Reported measurements

MgO (298 K) was studied experimentally, and its heat capacity equals 40.22 J/(mol K). S was studied experimentally, and its heat capacity equals 24 J/(mol K). P (P4, 298 K) was studied experimentally, and its heat capacity equals 23.8 J/(mol K). As measured, Na4V2O7 (295.94 K) is found to have a heat capacity of 269.2 J/(mol K). As measured, Co (273 K) is found to have a heat capacity of 24.2 J/(mol K). As measured, TiO2 (P42/mnm, rutile) is found to have a heat capacity of 57 J/(mol K). CuSO4(H2O)3 (298 K) was studied experimentally, and its heat capacity equals 204.9 J/(mol K). As measured, SrBr2 (298 K) is found to have a heat capacity of 75.3 J/(mol K).